Laboratory data

Task: give the experimental result for NaK2MnF6 (I4/mmm, two long bonds of distorted octahedron, for Mn-F).
Answer: bond length 2.06 Å

Task: give the experimental result for Co (A3, for Co-Co, 293 K).
Answer: bond length 2.4967 Å

Task: give the experimental result for La (Fm-3m, fcc, for La-La).
Answer: bond length 3.74 Å

Task: give the experimental result for Cs2S (for Cs-S).
Answer: bond length 3.48 Å

Task: give the experimental result for Ca2Mn(PO4)2(H2O)2 (P-1, fairfieldite, shortest of three Mn-O distances, for Mn-O).
Answer: bond length 2.142 Å

Task: give the experimental result for NaHSO4(H2O) (matteuccite, S-OH bond to hydroxyl oxygen, for S-O).
Answer: bond length 1.578 Å

Task: give the experimental result for CdAs2 (I4122, for Cd-As).
Answer: bond length 2.69 Å

Task: give the experimental result for ZnSO4(H2O) (mean of six in MeO6 octahedron, for Zn-O).
Answer: bond length 2.09 Å